As measured, TlMnCl3 is found to have a Curie-Weiss temperature of -231 K.
NiF2 (P42/mnm, rutile) was studied experimentally, and its Curie-Weiss temperature equals -128 K.